Experiments find that YBa2Cu3O7 (ceramic, onset, sintered) has a superconducting temperature of 92 K.
Experiment gives CeCu2Si2 a superconducting temperature of 0.625 K.
Experiments find that NbN (film, sputtered on glass, (111)-oriented) has a superconducting temperature of 13 K.
Experiment gives Bi (amorphous, film, quench-condensed) a superconducting temperature of 6 K.
Experiments find that ErMo6S8 (Chevrel) has a superconducting temperature of 2.2 K.
Experiment gives Mo0.38Re0.62 (film, σ phase, sputtered on sapphire at 1250 °C; bulk is much lower) a superconducting temperature of 14.6 K.
Experiment gives KRb2C60 (fcc, average of two samples) a superconducting temperature of 25.4 K.
Experiments find that Re (P63/mmc, hcp) has a superconducting temperature of 1.698 K.